Reported measurements

Experiments find that Bi1.8La0.2NiMnO6 (film, pseudocubic, out-of-plane, epitaxial on SrTiO3(001)) has a unit cell of c = 3.87 Å.
Experiment gives Pb25.7Sn8.3Mn3.4Sb6.4S56.2 (ramosite, pseudo-tetragonal subcell, monoclinic) a unit cell of a = 5.82 Å, b = 5.92 Å, c = 17.65 Å.